Measured properties

Measurements on HgSe (F-43m, sphalerite) yield a gap (negative if inverted) of -0.07 eV.
Measurements on HgSe (F-43m, zincblende, 80 K) yield a gap (negative if inverted) of -0.205 eV.
Measurements on HgTe (F-43m, zincblende, direct, 0 K) yield a gap (negative if inverted) of -0.3 eV.
Measurements on HgTe (F-43m, zincblende, 4.2 K) yield a gap (negative if inverted) of -0.3 eV.